Measured properties

K0.5Na0.5NbO3 (monoclinic, at 100 kHz, along [1-31], 298 K) was studied experimentally, and its static permittivity equals 1020.
As measured, Al2O3 (ceramic, alumina, typical microwave substrate, varies with manufacture) is found to have a static permittivity of 9.8.
Si (300 K) was studied experimentally, and its static permittivity equals 12.
As measured, SiO2 (amorphous, fused quartz, typical at microwave frequencies) is found to have a static permittivity of 3.8.
As measured, GaAs (cubic, clamped) is found to have a static permittivity of 12.
As measured, C (Fd-3m, diamond, synthetic diamond, at 1 MHz, 298 K) is found to have a static permittivity of 5.7.
Pb(Mg0.2233Nb0.4467Ti0.33)O3 (free (constant stress), along poling direction) was studied experimentally, and its static permittivity equals 8200.
As measured, ZnWO4 (ceramic, microwave frequency (GHz)) is found to have a static permittivity of 18.
As measured, GaP (F-43m, zincblende, 300 K) is found to have a static permittivity of 11.
As measured, SrLaAlO4 (at 12 GHz, along c, 297 K) is found to have a static permittivity of 20.
PbTi0.48Zr0.52O3 (ceramic, poled, constant strain (clamped), along c) was studied experimentally, and its static permittivity equals 399.
As measured, AlN (ceramic, at 1 MHz, 98% pure) is found to have a static permittivity of 10.
LiNbO3 (unclamped, in the basal plane) was studied experimentally, and its static permittivity equals 85.
As measured, Zn1.2Ti0.133Zr0.067Fe1.6O4 (α) is found to have a static permittivity of 42.
BN was studied experimentally, and its static permittivity equals 7.1.
As measured, CsCl (low frequency) is found to have a static permittivity of 7.2.